Experimental results

## Ho (saturation moment of metal)
Experimental results
saturation moment per atom: 10.34 μB

## Fe4N (Pm-3m)
Experimental results
saturation moment per atom: 1.77 μB

## Mn3ZnC (perovskite, printed per Mn atom)
Experimental results
saturation moment per atom: 0.948 μB

## CoV2O4 (spinel)
Experimental results
saturation moment per atom: 0.19 μB

## Ni (near 0 K)
Experimental results
saturation moment per atom: 0.616 μB

## NpNiSi2 (5 K)
Experimental results
saturation moment per atom: 0.268 μB

## Fe2C (hexagonal)
Experimental results
saturation moment per atom: 1.15 μB

## BaNi0.5Zn0.5Fe17O27 (P63/mmc, W-type hexagonal ferrite, 0 K)
Experimental results
saturation moment per atom: 0.641 μB

## Fe2O3 (γ)
Experimental results
saturation moment per atom: 0.46 μB

## URhGe
Experimental results
saturation moment per atom: 0.107 μB

## Y2Co12.4Si1.6B (295 K)
Experimental results
saturation moment per atom: 0.606 μB

## Ba5MgZnTi3Fe12O31 (18H)
Experimental results
saturation moment per atom: 0.236 μB